Values from experiment

By experiment, one obtains for FeSiO3 (ferrosilite (orthorhombic pyroxene), 298 K) an elastic constant C23 of 55 GPa.
By experiment, one obtains for Mg2GeO4 (olivine, 298 K) an elastic constant C23 of 66 GPa.
By experiment, one obtains for Mg1.84Fe0.16SiO4 (olivine, olivine, 92% forsterite, 298 K) an elastic constant C23 of 75.6 GPa.
By experiment, one obtains for KB5O8(H2O)4 (293 K) an elastic constant C23 of 23.1 GPa.
By experiment, one obtains for S (orthorhombic, 298 K) an elastic constant C23 of 8 GPa.
Measurements on Al2SiO4F2 (topaz, 298 K) yield an elastic constant C23 of 88 GPa.
Measurements on (NH4)2SO4 (orthorhombic, 293 K) yield an elastic constant C23 of 14.56 GPa.
Measurements on Fe2SiO4 (300 K) yield an elastic constant C23 of 97.9 GPa.